Sm2SiO4Te (orthorhombic, 115 K) | measured | unit cell a = 6.201 Å, b = 7.091 Å, c = 11.077 Å